Reported measurements

As measured, Er5Si4 is found to have a density of 7.983 g/cm³.

As measured, Ca2SiO4 (γ, orthorhombic, olivine structure) is found to have a density of 2.97 g/cm³.

As measured, BaBr2(H2O)2 (297 K) is found to have a density of 3.85 g/cm³.

As measured, NaBSi3O8 (P-1, reedmergnerite, calculated from unit cell) is found to have a density of 2.77 g/cm³.

HgS (cinnabar (α, hexagonal)) was studied experimentally, and its density equals 8.2 g/cm³.

MnAlF5 (Ama2) was studied experimentally, and its density equals 3.52 g/cm³.

Ga was studied experimentally, and its density equals 5.9 g/cm³.

As measured, CuPb(SO4)(OH)2 (linarite, calculated from X-ray cell) is found to have a density of 5.319 g/cm³.